Laboratory data

compound & method & defect level above the valence band [meV] \\
\hline
Si (acceptor, for In) & experiment & 156.2 \\
CuInSe2 (acceptor, Cu-rich material, for Cu on In antisite) & experiment & 30 \\
InP (acceptor, for Mn) & experiment & 230 \\
InSb (acceptor, In site, for Zn) & experiment & 9.1 \\
Ge (substitutional acceptor, -/2- transition, enthalpy from free-energy analysis, for Cu) & experiment & 333 \\
Si (acceptor, ground state, for In) & experiment & 157.2 \\
CdTe (film, acceptor, Te site, from electron-to-acceptor peak, for As) & experiment & 58 \\
GaAs (acceptor on Ga site, for Cd) & experiment & 34.7 \\
SiC (P63mc, 6H, shallow acceptor, for B) & experiment & 300 \\
Ge (shallow acceptor, approximate, for In) & experiment & 12 \\
ZnSe (acceptor activation energy, MOVPE-grown, for Sb) & experiment & 69 \\
ZnO (film, acceptor, undoped epitaxial film, for stacking fault) & experiment & 130 \\
SiC (F-43m, zincblende, acceptor, Si site, for Al) & experiment & 257 \\
SiC (6H, acceptor, k1 site, thermal activation energy, tentative assignment, for B, 150 to 320 K) & experiment & 400 \\
GaN (acceptor, for Zn) & experiment & 340 \\
SiC (acceptor, approximate, same for the 3C, 4H and 6H polytypes, for Al) & experiment & 200 \\